Measured properties

[experimental] Ni(ReO4)2(H2O)4: density = 3.95 g/cm³
[experimental] Cr (cubic, 298 K): density = 7.2 g/cm³
[experimental] UB12 (cubic): density = 5.854 g/cm³
[experimental] Cs2Hg3I8 (Cm): density = 5.14 g/cm³
[experimental] PdS (P42/m, B34): density = 6.6 g/cm³
[experimental] FeY4S7 (C2/m, Y5S7 type): density = 4.04 g/cm³
[experimental] Ti2O3 (R-3c, corundum structure): density = 4.56 g/cm³
[experimental] Sb (trigonal, 293 K): density = 6.684 g/cm³
[experimental] Np (γ, 873 K): density = 18 g/cm³
[experimental] Li2BaGeSe4 (tetragonal, calculated from X-ray cell): density = 4.431 g/cm³
[experimental] Cu2Se (cubic, 303 K): density = 6.749 g/cm³
[experimental] Ag1.55Cu0.45S (cubic (II), 389 K): density = 6.736 g/cm³
[experimental] Ru: density = 12.28 g/cm³
[experimental] Ag (specific gravity of solid metal): density = 10.5 g/cm³
[experimental] FeTiO3 (R-3, ilmenite): density = 4.7 g/cm³
[experimental] Se (monoclinic): density = 4.42 g/cm³